Laboratory data

Q: What Young's modulus has been measured for B2O3 (amorphous, glass)?
A: 17.4 GPa.

Q: What Young's modulus has been measured for Fe (99.97% pure, annealed)?
A: 204.77 GPa.

Task: give the experimental result for W (bcc, 298 K).
Answer: Young's modulus 406.5 GPa

Task: give the experimental result for Tl.
Answer: Young's modulus 8.2 GPa

Q: What Young's modulus has been measured for Al2O3?
A: 355 GPa.

Task: give the experimental result for MoS2 (single and few-layer).
Answer: Young's modulus 270 GPa

Task: give the experimental result for Al2O3 (R-3c, α, along axis of 125 um single-crystal fibre, 298 K).
Answer: Young's modulus 460 GPa

Task: give the experimental result for SiO2 (amorphous, vitreous silica, 298 K).
Answer: Young's modulus 70 GPa